| compound | formation enthalpy [kJ/mol], experimental |
|---|---|
| V6O13 (298 K) | -4420 |
| Ta4Al (298 K) | -43.5 |
| PuF4 (monoclinic) | -1734 |
| CaS (298 K) | -482.8 |
| MnAs (P63/mmc, NiAs type, 298 K) | -57.7 |
| TiS (P63/mmc, NiAs type, 298 K) | -271.96 |
| UPb3 (Pm-3m, AuCu3 type, 298 K) | -71.9 |
| PdCl2 (298 K) | -199 |